Reported measurements

formula, source, density [g/cm³]
"Y2O3 (Ia-3, cubic C-type (bixbyite))", experimental, 5.03
CuGaF5(H2O)7, experimental, 2.2